Measured properties

composition	refractive index (experimental)
CaF2 (at 10000 nm, Irtran 3 material)	1.3073
Ga (film, at 420 nm, thin solid film)	0.9555